Experimental results

## ZnSb (B_e (CdSb type))
Lab-measured results
unit cell: a = 6.23 Å, b = 7.76 Å, c = 8.14 Å